Task: give the experimental result for O2 (solid, triple point, ITS-90 fixed point).
Answer: melting point 54.358 K

Q: What melting point has been measured for Mg?
A: 932 K.